Values from experiment

[measured] Ni3(OH)6(H2O)2 (α): unit cell = a = 3.08 Å, c = 8.09 Å
[measured] La2O3(UO3)4(H2O)4 (hexagonal): unit cell = a = 6.88 Å, c = 6.87 Å
[measured] Ti3GeC2: unit cell = a = 3.09 Å, c = 17.76 Å
[measured] Ti5Ge3 (P63/mcm, D8_8): unit cell = a = 7.56 Å, c = 5.23 Å
[measured] Cd3As2 (P42/nmc, D5_9 type): unit cell = a = 8.97 Å, c = 12.68 Å
[measured] Al2O3 (trigonal): unit cell = a = 4.76 Å, c = 12.99 Å
[measured] SiC (α (hexagonal)): unit cell = a = 3.07 Å
[measured] Al2CuO4 (cubic): unit cell = a = 8.08 Å
[measured] BaKV2(PO4)3 (powder, langbeinite): unit cell = a = 9.87 Å
[measured] K2LiBi(NO2)6: unit cell = a = 10.54 Å
[measured] Na2MoF6 (orthorhombic): unit cell = a = 5.76 Å, b = 4.48 Å, c = 10.14 Å
[measured] PbTe (286 K): unit cell = a = 6.45 Å
[measured] KAl3(SO4)2(OH)6 (R3m, alunite): unit cell = a = 6.96 Å, c = 17.35 Å
[measured] Nb3In (Pm-3n, A15): unit cell = a = 5.3 Å
[measured] CuZn (Pm-3m, CsCl type): unit cell = a = 2.94 Å
[measured] Ag6GeS4Cl2 (orthorhombic): unit cell = a = 6.43 Å, b = 7.61 Å, c = 22.66 Å